Values from experiment

Experiment gives InAs (film, from phonon-assisted bound-exciton recombination, 1.4 K) a zone-centre LO phonon of 30.05 meV.